{"formula": "PbF2 (298 K)", "source": "measured", "static permittivity": 26.3}
{"formula": "Mg(NH4)2(SO4)2(H2O)6 (third principal value, monoclinic crystal)", "source": "measured", "static permittivity": 6.1}
{"formula": "Al2O3 (R-3c, corundum, in the basal plane, 570 K)", "source": "measured", "static permittivity": 9.66}
{"formula": "PbTiO3 (ceramic, poled, along poling direction)", "source": "measured", "static permittivity": 230}
{"formula": "S (at 100-1000 Hz, along a, 298 K)", "source": "measured", "static permittivity": 3.75}
{"formula": "TbTi0.5W0.5O4 (I41/a, ceramic, scheelite, at microwave frequency)", "source": "measured", "static permittivity": 19}
{"formula": "BeO (ceramic, at 1 MHz, 99.5% BeO)", "source": "measured", "static permittivity": 6.7}
{"formula": "CdSe (P63mc, wurtzite, constant strain, along a)", "source": "measured", "static permittivity": 9.53}
{"formula": "NaCl", "source": "measured", "static permittivity": 5.62}
{"formula": "PbTe (298 K)", "source": "measured", "static permittivity": 414}
{"formula": "PbZr0.55Ti0.45O3 (bulk)", "source": "measured", "static permittivity": 1200}
{"formula": "BaTi5O11 (ceramic, microwave frequency, sintered at 1120 C)", "source": "measured", "static permittivity": 42}